Measurements on C12MnCl2.07 (stage 2 graphite intercalation compound, c-axis identity period (layer repeat)) yield a unit cell of c = 12.88 Å. By experiment, one obtains for Al4Cr (ε′, orthorhombic Pbnm) a unit cell of a = 34.6 Å, b = 20 Å, c = 12.6 Å. By experiment, one obtains for Na4XeO6(H2O)6 (orthorhombic) a unit cell of a = 18.44 Å, b = 10.1 Å, c = 5.87 Å. By experiment, one obtains for Na4Co5.63Al0.91(AsO4)6 (monoclinic) a unit cell of a = 10.74 Å, b = 14.85 Å, c = 6.72 Å.